Experiments find that SnO (Sn 3d5/2, SnO phase component in Pt-doped SnO2 sensor surface, for Sn) has a core-level binding energy of 485.4 eV.

Experiments find that SnF2 (Sn 4d, referenced to Au 4f5/2 at 87.0 eV, for Sn) has a core-level binding energy of 26 eV.

Experiments find that Zr (3d5/2, for Zr) has a core-level binding energy of 179.6 eV.

Experiments find that NiAl2O4 (Ni 2p3/2, for Ni) has a core-level binding energy of 857.2 eV.